According to lab measurements, Cu2NiSnS4 (zincblende-like, pseudocubic, 300 K) has a unit cell of a = 5.425 Å. In the laboratory, U2N3 (P-3m1, La2O3 type) shows a unit cell of a = 3.69 Å, c = 5.83 Å. In the laboratory, KAlO2 (Fd-3m, cubic, C9 type) shows a unit cell of a = 7.8 Å. In the laboratory, Ce3Fe27.5V1.5H6.5 (powder) shows a unit cell of a = 10.675 Å, b = 8.592 Å, c = 9.752 Å. According to lab measurements, Co0.503Mg0.497Al2O4 (Fd-3m, spinel) has a unit cell of a = 8.093 Å. In the laboratory, Ba(N3)2 (monoclinic, 298 K) shows a unit cell of a = 5.435 Å, b = 4.401 Å, c = 9.611 Å. According to lab measurements, AlB12 (β, orthorhombic cell, 300 K) has a unit cell of b = 12.631 Å, c = 10.161 Å. In the laboratory, Zr0.92Y0.16O2.08 (powder, cubic, raw powder before nitriding) shows a unit cell of a = 5.142 Å. According to lab measurements, ZrFe2 (P63/mmc, MgNi2 type (C36)) has a unit cell of a = 4.962 Å, c = 16.2 Å. According to lab measurements, Na3Fe(SO4)3(H2O)3 (P-3, ferrinatrite) has a unit cell of a = 15.566 Å, c = 8.69 Å. In the laboratory, TiC0.9 shows a unit cell of a = 4.329 Å. According to lab measurements, Bi2TeS (P-3m1, ingodite) has a unit cell of a = 4.248 Å, c = 23.075 Å. According to lab measurements, Al9FeNi (monoclinic T phase) has a unit cell of a = 6.207 Å, b = 6.271 Å, c = 8.598 Å. According to lab measurements, Zn(CN)2 (Pn-3m, Cu2O type) has a unit cell of a = 5.89 Å. According to lab measurements, La0.8Sr0.2Ga0.8Mg0.2O3 (Pm-3m, powder, cubic perovskite, oxygen-deficient (O3-delta), nominal composition, sintered at 1450 C, impurity phases present) has a unit cell of a = 3.924 Å. According to lab measurements, MgAl2O4 (cubic) has a unit cell of a = 8.083 Å.